Values from experiment

Pb2Sr2TbCu3O8 (powder, for Tb) by measurement -> ordered moment 7.43 μB